Values from experiment

| composition | zone-centre TO phonon [cm⁻¹], measured |
|---|---|
| Si (Fd-3m, TO and LO equal) | 520 |
| SrCl2 (Fm-3m, fluorite, 298 K) | 148 |
| ZnTe (F-43m, zincblende, bulk sample) | 177 |
| FeO (Fm-3m, rock salt, nonstoichiometric Fe(1-x)O, 298 K) | 320 |
| ZnSe (film, 40 nm MBE film on GaAs(110)) | 208 |
| CdTe | 150 |
| InP | 305 |
| InSb (F-43m, zincblende, 300 K) | 179 |
| GaN (P63mc, wurtzite, A1, 300 K) | 531 |
| AlSb (cubic, 298 K) | 319 |
| CdTe (bulk reference, fitted line centre) | 142 |
| GaAs (F-43m, zincblende) | 269 |